{"formula": "SiO2 (amorphous, fibre, 50 um diameter)", "source": "experimental", "Young's modulus [GPa]": 70}
{"formula": "Al2O3 (ceramic, sintered, 5% porosity)", "source": "experimental", "Young's modulus [GPa]": 366}
{"formula": "MgAl2O4 (Fd-3m, ceramic, spinel, spark plasma sintered at 1400 °C)", "source": "experimental", "Young's modulus [GPa]": 285}
{"formula": "Ba (bcc)", "source": "experimental", "Young's modulus [GPa]": 12.7}
{"formula": "Si3N4 (ceramic, pressureless sintered, 0.01% open porosity)", "source": "experimental", "Young's modulus [GPa]": 300}
{"formula": "U0.85Pu0.15N (Fm-3m, polycrystal, NaCl type, adiabatic, porosity fit at zero porosity, 298 K)", "source": "experimental", "Young's modulus [GPa]": 280}
{"formula": "W (polycrystal, drawn wire)", "source": "experimental", "Young's modulus [GPa]": 420}
{"formula": "Nb50Ni50 (amorphous)", "source": "experimental", "Young's modulus [GPa]": 130}